Task: give the experimental result for Cd (hexagonal, adiabatic, 298 K).
Answer: elastic constant C11 115 GPa

Q: What elastic constant C11 has been measured for RbF (Fm-3m, NaCl type, 298 K)?
A: 55.2 GPa.

Task: give the experimental result for MgAl2O4 (Fd-3m, spinel, adiabatic, 298 K).
Answer: elastic constant C11 282 GPa

Task: give the experimental result for Al (adiabatic, 773 K).
Answer: elastic constant C11 80.3 GPa